{"formula": "Mg65Cu25Y10 (amorphous)", "source": "measured", "Young's modulus [GPa]": 50.1}
{"formula": "Al2O3 (ceramic, hot-pressed, 298 K)", "source": "measured", "Young's modulus [GPa]": 440}
{"formula": "Ni0.51Ti0.49 (polycrystal, 315 K)", "source": "measured", "Young's modulus [GPa]": 64}
{"formula": "Ag", "source": "measured", "Young's modulus [GPa]": 74.81}
{"formula": "BaAl2Si2O8 (celsian, flexure modulus, 811 K)", "source": "measured", "Young's modulus [GPa]": 102}
{"formula": "SiC (ceramic, sintered, 1473 K)", "source": "measured", "Young's modulus [GPa]": 370}
{"formula": "SiO2 (amorphous, silica fibre)", "source": "measured", "Young's modulus [GPa]": 70}
{"formula": "HfB2 (P6/mmm, AlB2 type)", "source": "measured", "Young's modulus [GPa]": 500}
{"formula": "Ni52Mn16Fe8Ga24 (austenite, compression, zero magnetic field, along [001], 298 K)", "source": "measured", "Young's modulus [GPa]": 13.7}
{"formula": "Al2O3", "source": "measured", "Young's modulus [GPa]": 353.1}
{"formula": "Al2O3 (ceramic, typical, >99% Al2O3 sintered ceramic)", "source": "measured", "Young's modulus [GPa]": 380}
{"formula": "TeO2 (amorphous, 298 K)", "source": "measured", "Young's modulus [GPa]": 50.7}